Laboratory data

Fe0.704Cr0.202Ni0.094 (fcc, faster shear mode, C44, along [110]) | measured | transverse speed of sound 3.988 km/s
LiIO3 (α, hexagonal, displacement along X, not piezoelectrically active, along c) | measured | transverse speed of sound 2 km/s
Na2Al2Si3O10(H2O)2 (natrolite) | measured | transverse speed of sound 3.53 km/s
Er0.8Pr0.2Ba2Cu3O6.9 (ceramic, 123, corrected for porosity, at 10 MHz, 80 K) | measured | transverse speed of sound 3.12 km/s
Mg2SiO4 (forsterite, displacement along [010], along [001]) | measured | transverse speed of sound 4.519 km/s
NiO (trigonal, Hill average from single-crystal constants, 300 K) | measured | transverse speed of sound 3.614 km/s
Cd (along c, 293 K) | measured | transverse speed of sound 1.46 km/s
HgI2 (tetragonal, Hill average of single-crystal elastic constants, 293 K) | measured | transverse speed of sound 0.959 km/s
BeO (P63mc, polycrystal, bromellite, 298 K) | measured | transverse speed of sound 7.345 km/s
H2O (hexagonal ice) | measured | transverse speed of sound 1.98 km/s
InP | measured | transverse speed of sound 2.76 km/s
CaSnO3 (polycrystal, perovskite structure) | measured | transverse speed of sound 3.87 km/s
InP (F-43m, zincblende, TA1 mode, along [110]) | measured | transverse speed of sound 2.17 km/s
NaF (along [111]) | measured | transverse speed of sound 3.63 km/s
Th (cubic, along [111], 298 K) | measured | transverse speed of sound 1.45 km/s
KMgF3 (Pm-3m, cubic perovskite, Hill average of single-crystal elastic constants, 293 K) | measured | transverse speed of sound 3.934 km/s
SiO2 (α-quartz) | measured | transverse speed of sound 3.94 km/s
Na0.18Ca0.82Al1.82Si2.18O8 (anorthite) | measured | transverse speed of sound 3.72 km/s
SiO2 (quartz, displacement along [0001], along [-12-10]) | measured | transverse speed of sound 5.114 km/s
Nb (Im-3m, polycrystal, bcc, textured, <110> along BD) | measured | transverse speed of sound 2.039 km/s
FeAl2O4 (Fd-3m, spinel, Hill average from single-crystal constants, 298 K) | measured | transverse speed of sound 4.429 km/s
NaCl (along [100], 293 K) | measured | transverse speed of sound 2.41 km/s
Sn (isotropic solid, 293 K) | measured | transverse speed of sound 1.67 km/s
Mg1.86Fe0.14SiO4 (olivine, displacement along [010], along [001]) | measured | transverse speed of sound 4.418 km/s
NaClO3 (cubic, Hill average of single-crystal constants, 298 K) | measured | transverse speed of sound 2.337 km/s
AlN (P63mc, wurtzite, polarised along [010], derived from elastic constants, along [100]) | measured | transverse speed of sound 6.36 km/s
ScAlO3 (perovskite, isotropic aggregate value) | measured | transverse speed of sound 5.72 km/s
MgF2 (tetragonal, polarised along [110], along c, 293 K) | measured | transverse speed of sound 4.16 km/s
ErBa2Cu3O6.9 (ceramic, 123, corrected for porosity, 10 MHz, 80 K) | measured | transverse speed of sound 2.71 km/s
RbBr (Fm-3m, polycrystal, B1) | measured | transverse speed of sound 1.37 km/s
KAlSi3O8 (K-feldspar, isotropic average, natural mineral) | measured | transverse speed of sound 3.05 km/s
Na0.47Ca0.53Al1.53Si2.47O8 (plagioclase, displacement along [001], along [100]) | measured | transverse speed of sound 3.44 km/s